Measured properties

| composition | Néel temperature [K], experimental |
|---|---|
| UN (Fm-3m, NaCl type) | 53.1 |
| Dy2O2Bi (I4/mmm, film, ThCr2Si2 type, approximate, Dy2O2 slab ordering, epitaxial on CaF2, probable incidental F substitution) | 7 |
| Ce (β, c-layer Ce atoms, metastable phase) | 12.5 |
| Y(Mn0.5Fe0.5)12 (I4/mmm) | 250 |
| MnSe (Fm-3m, NaCl type, approximate value) | 150 |
| EuSe (also ferromagnetic order below 2.8 K) | 4.6 |
| TbSe (Fm-3m, NaCl type, slightly Se-deficient, TbSe(1-x)) | 52 |
| Ir0.2Mn0.8 | 690 |
| KFeCl3 | 18.5 |
| PrBa2(Cu0.9Fe0.1)3O6.9 (tetragonal, Cu(2) site, Fe probe) | 325 |
| TbCrO3 (N1, uppermost transition) | 158 |
| LaVO3 (Pnma, orthorhombic perovskite) | 142 |
| La0.85Ce0.15Fe12B6 | 22 |
| KFeCl3 (Pnma, orthorhombic) | 15 |
| Mn3InN (approximate) | 300 |
| CaMnO3 (perovskite, approximate) | 130 |
| Pr2B5 (monoclinic) | 15.1 |
| PuRh3 (Pm-3m, AuCu3 type) | 6.2 |
| Tm (P63/mmc, hcp, to sinusoidal state) | 56 |
| Ho2PdSi3 | 6 |
| MnSeO4 | 20 |
| Mn0.9Cu0.1 (approximate) | 410 |
| NiS (P63/mmc, B8 (NiAs type)) | 265 |
| Ba4Ir3O10 (crystal grown in a magnetic field (field-altered)) | 125 |
| MnS (Fm-3m, NaCl type) | 137 |
| LaSr2Mn2O7 (A-type antiferromagnetic phase, competing with charge/orbital-ordered phase) | 170 |
| CoCl2 (R-3m, CdCl2 type) | 24.7 |
| La2CuO4 (undoped, approximate) | 340 |
| PuRh3 (Pm-3m, AuCu3 type) | 6.6 |
| EuFe2As2 (Eu sublattice) | 18 |
| MnS2 | 48 |
| MnS (P63mc, wurtzite) | 110 |